- Fe (bulk): Curie temperature (measured) 1043 K
- Ni0.771Fe0.229 (78 wt% Ni permalloy): Curie temperature (measured) 853.1 K